Measured properties

composition	thermal conductivity (lab-measured) [W/(m K)]
U (200 K)	26
MgO (298 K)	34
Bi (polycrystal, 400 K)	7
Sn	73
Mg2SiO4 (forsterite)	3.7
TiO2 (in the basal plane, 273 K)	9
HfC (ceramic, 2873 K)	37
Sn (I41/amd, β, along c, 298 K)	52
MgO (373 K)	38
Si3N4 (ceramic, sintered body)	20
Al2O3 (ceramic, 96% pure alumina substrate, 298 K)	25
CaF2 (polycrystal, hot-pressed Irtran window material, 353 K)	8
Bi2Te3 (1.1e+19 carriers per cm³, tetradymite-type, p-type, in the basal plane, 300 K)	2
V2O5 (923 K)	2.8
Cu0.83Al0.17 (aluminium bronze, 92% Cu 8% Al taken as weight percent)	71
Al (150 K)	248